Experimental results

- (NH4)2PdCl6 (Fm-3m, K2PtCl6 type, for Pd-Cl): bond length (measured) 2.3 Å